Reported measurements

As measured, GaAs (film, low-field, high-purity n-type epitaxial layer, AsCl3 vapour-phase growth, approximate, 300 K) is found to have an electron mobility of 8000 cm²/(V s). As measured, Ga0.47In0.53As (film, 1e+15 carriers per cm³, MOCVD layer, 300 K) is found to have an electron mobility of 11200 cm²/(V s).